Measured properties

composition	heat of fusion (experimental) [kcal/mol]
SO3	1.9
H2S2	1.805
CoSi2	23.94
N2O4 (solid, triple point)	3.502
Na2Ti3O7	37.1
K2B8O13	29.9
CrSi2	30.55
Fe3O4 (β)	33